Experimental results

| formula | superconducting temperature [K], measured |
|---|---|
| ErBa2Cu3O7 (oxygen content 7-δ) | 94.8 |
| YBa2Cu3O6.5 (approximate value, oxygen content roughly 6.5) | 55 |
| (TaNb)2(HfZrTi)7 (bcc, arc melted, nominal composition) | 4.52 |
| Al (Fm-3m, fcc) | 1.187 |